In the laboratory, Ni (at 193.7 nm) shows an extinction coefficient of 1.46.
According to lab measurements, Nb (at 1181 nm) has an extinction coefficient of 5.86.
According to lab measurements, SiO (amorphous, at 248 nm) has an extinction coefficient of 0.6052.
In the laboratory, Ge (at 500 nm) shows an extinction coefficient of 2.25.
In the laboratory, InP (at 495.9 nm) shows an extinction coefficient of 0.511.
In the laboratory, Zn (at 1650.9 nm, in the basal plane) shows an extinction coefficient of 7.4158.
In the laboratory, Al0.804Ga0.196As (at 399.9 nm, pseudo-optical function, no surface overlayer correction) shows an extinction coefficient of 0.437.
In the laboratory, Ti (film, at 632.8 nm, evaporated) shows an extinction coefficient of 3.62.
In the laboratory, Au (at 775 nm) shows an extinction coefficient of 4.316.
According to lab measurements, Mo (at 563.5 nm) has an extinction coefficient of 3.41.
According to lab measurements, VSi2 (P6222, at 253 nm, C40, along c) has an extinction coefficient of 3.368.
In the laboratory, Ag (at 650 nm, bulk metal) shows an extinction coefficient of 4.2.
In the laboratory, Rb (at 488 nm) shows an extinction coefficient of 1.01.
In the laboratory, Si (at 632.8 nm) shows an extinction coefficient of 0.017.
According to lab measurements, Ni (at 484 nm, 298 K) has an extinction coefficient of 3.06.
In the laboratory, Au (at 632.8 nm) shows an extinction coefficient of 3.5912.